Reported measurements

Tm (298 K) by measurement -> heat capacity 6.458 cal/(mol K)
MnS (green, 298 K) by measurement -> heat capacity 11.937 cal/(mol K)
FeTe0.9 (β, 298 K) by measurement -> heat capacity 11.87 cal/(mol K)
CaMgSi2O6 (diopside, 298 K) by measurement -> heat capacity 37.317 cal/(mol K)
ZrO2 (α, monoclinic, 298.15 K) by measurement -> heat capacity 13.43 cal/(mol K)
TaC0.99 (cubic, 298 K) by measurement -> heat capacity 8.8 cal/(mol K)
MnS2O6(H2O)2 (298 K) by measurement -> heat capacity 57.68 cal/(mol K)
SiO2 (amorphous, vitreous, 298 K) by measurement -> heat capacity 10.6 cal/(mol K)
NH4Br (solid, 274 to 328 K) by measurement -> heat capacity 22.8 cal/(mol K)
Li2TiO3 (298 K) by measurement -> heat capacity 26.54 cal/(mol K)
Nb2N (293 K) by measurement -> heat capacity 16.13 cal/(mol K)
PdS2 (298 K) by measurement -> heat capacity 15.748 cal/(mol K)